Reported measurements

- B (β-rhombohedral, intrinsic, approximate): work function (experimental) 4.3 eV
- Pt ((210) face): work function (experimental) 5.1 eV